Eg(NaInO2) = 3.9 eV. Na2BaSnS4 is known to have a band gap of around 3.27 eV. NaSb3F10 is a wide-gap material whose band gap is approximately 5.0 eV. BiNa is a metallic conductor, and has no band gap.